Laboratory data

Measurements on Al(UO2)3(PO4)2(OH)3(H2O)5.5 (mundite, orthorhombic) yield a unit cell of a = 17.08 Å, b = 30.98 Å, c = 13.76 Å.
By experiment, one obtains for C3N4 (cubic (c-C3N4), recovered to ambient conditions after high-pressure synthesis) a unit cell of a = 3.878 Å.
By experiment, one obtains for Mg2Al4Si5O18 (P6/mcc, α (indialite, high cordierite), hexagonal) a unit cell of a = 9.771 Å, c = 9.345 Å.
By experiment, one obtains for PdSe (P42/m, B34, PdS type) a unit cell of c = 6.912 Å.
By experiment, one obtains for GeSe (SnS type) a unit cell of c = 4.403 Å.
Measurements on Se (β-Se monoclinic) yield a unit cell of a = 12.85 Å, b = 8.07 Å, c = 9.31 Å.
By experiment, one obtains for Zr5Sb3Zn (P63/mcm, Mn5Si3 type, Zn-filled) a unit cell of a = 8.607 Å, c = 5.836 Å.
By experiment, one obtains for Cu5LuSe4 (hexagonal, Cu5RTe4 type) a unit cell of a = 12.1 Å, c = 6.32 Å.
Measurements on Fe0.660Ni0.340 (powder, γ, 1937 angstrom scale, probably kX units, 288 K) yield a unit cell of a = 3.586 Å.
Measurements on MgSiO3 (protoenstatite, 298 K) yield a unit cell of a = 9.25 Å, b = 8.74 Å, c = 5.32 Å.
Measurements on ZnIn2S4 (polytype VIc) yield a unit cell of a = 3.85 Å, c = 74.04 Å.
Measurements on Bi1.8Fe1.2SbO7 (Fd-3m, pyrochlore) yield a unit cell of a = 10.443 Å.
By experiment, one obtains for BaGe2P2 (P42mc) a unit cell of a = 7.618 Å, c = 8.5 Å.
Measurements on CuTe (vulcanite) yield a unit cell of a = 4.09 Å, b = 6.95 Å, c = 3.15 Å.
By experiment, one obtains for CuZn2GaSe4 (F-43m, sphalerite) a unit cell of a = 5.64 Å.
By experiment, one obtains for BiVO4 (tetragonal scheelite) a unit cell of a = 5.147 Å, c = 11.722 Å.
Measurements on AlTlGeS4 (orthorhombic) yield a unit cell of a = 11.59 Å, b = 16.5 Å, c = 7.085 Å.
Measurements on CeB2C (R-3m, powder, ThB2C type) yield a unit cell of a = 6.614 Å, c = 11.259 Å.
Measurements on NaPO3 (Maddrell salt) yield a unit cell of a = 15.3 Å, b = 6.96 Å, c = 7.05 Å.
Measurements on B32Al (β-boron type, hexagonal axes) yield a unit cell of a = 10.98 Å, c = 23.82 Å.
Measurements on NaNH2BH3 (orthorhombic) yield a unit cell of b = 14.655 Å.
By experiment, one obtains for CuAlSe2 (I-42d, chalcopyrite) a unit cell of c = 10.9 Å.
Measurements on PdBiSe (cobaltite type) yield a unit cell of a = 6.432 Å.
Measurements on BaGa2GeSe6 (trigonal) yield a unit cell of c = 9.114 Å.